Reported measurements

Task: give the experimental result for Fe0.947O (298 K).
Answer: standard entropy 58.81 J/(mol K)

Task: give the experimental result for SiO2 (α cristobalite, 298.15 K).
Answer: standard entropy 43.4 J/(mol K)

Q: What standard entropy has been measured for In2Se3 (298.15 K)?
A: 201.3 J/(mol K).

Task: give the experimental result for Ca3N2 (cubic, 298 K).
Answer: standard entropy 107.9 J/(mol K)

Task: give the experimental result for TaS2 (hexagonal, 298 K).
Answer: standard entropy 75.3 J/(mol K)

Q: What standard entropy has been measured for KF(H2O)2 (orthorhombic)?
A: 156 J/(mol K).

Task: give the experimental result for Na2B4O7 (triclinic, 298 K).
Answer: standard entropy 189.5 J/(mol K)

Q: What standard entropy has been measured for P4S3 (Pnma, 298 K)?
A: 203.3 J/(mol K).

Q: What standard entropy has been measured for PbWO4 (tetragonal, 298 K)?
A: 167.8 J/(mol K).

Q: What standard entropy has been measured for AlI3 (298 K)?
A: 190 J/(mol K).

Task: give the experimental result for PbCl2 (298.15 K).
Answer: standard entropy 136.06 J/(mol K)

Task: give the experimental result for Na2SO4(H2O)10 (includes residual entropy at 0 K, 298.15 K).
Answer: standard entropy 591.85 J/(mol K)

Task: give the experimental result for Y (P63/mmc, hcp, 298 K).
Answer: standard entropy 44.48 J/(mol K)

Q: What standard entropy has been measured for CaMg(CO3)2 (dolomite, 298 K)?
A: 156.1 J/(mol K).

Task: give the experimental result for Mn2TiO4 (298 K).
Answer: standard entropy 169.45 J/(mol K)

Task: give the experimental result for CaH2 (298 K).
Answer: standard entropy 41.4 J/(mol K)